Measured properties

- GaAs (film, near-midgap level, activation energy, MOCVD layer, for EL2 defect): defect level below the conduction band (experimental) 0.8 eV
- Si (deeper of two levels, electron-irradiated n-type epilayer, annealed at 220 C, for divacancy): defect level below the conduction band (experimental) 0.45 eV
- Si (double donor, neutral Te0, substitutional, epitaxially doped, for Te): defect level below the conduction band (experimental) 0.1987 eV
- Si (acceptor, interstitial (uncertain), for Ru): defect level below the conduction band (experimental) 0.14 eV
- Si (first acceptor, 0/-, for Au): defect level below the conduction band (experimental) 0.54 eV
- GaP (donor, neutral state, for O): defect level below the conduction band (experimental) 0.9 eV
- SiC (P63mc, 4H, donor, for Ti): defect level below the conduction band (experimental) 0.17 eV
- Si (amorphous, film, amorphous, hydrogenated (a-Si:H), donor, hydrogenated amorphous silicon, for P): defect level below the conduction band (experimental) 0.2 eV
- Ge (donor ionisation energy, for P): defect level below the conduction band (experimental) 0.0128 eV
- GaAs (donor, for Cu): defect level below the conduction band (experimental) 0.16 eV
- Ge (diamond, donor, for P): defect level below the conduction band (experimental) 0.012 eV
- Si (acceptor, -/0 transition, for vacancy-P pair (E centre)): defect level below the conduction band (experimental) 0.44 eV
- C (Fd-3m, diamond, donor, substitutional, from pair-line limit using boron acceptor at 0.370 eV, for P): defect level below the conduction band (experimental) 0.62 eV
- GaP (deep electron trap, thermal ionisation energy extrapolated to zero field, corrected for recapture, n-type, for nitrogen-related defect): defect level below the conduction band (experimental) 0.455 eV
- Si (double donor, singly ionised Te+, doped to solubility limit, for Te): defect level below the conduction band (experimental) 0.44 eV
- GaAs (acceptor, Cr d4/d3 level, optical threshold, semi-insulating sample, for Cr, 77 K): defect level below the conduction band (experimental) 0.76 eV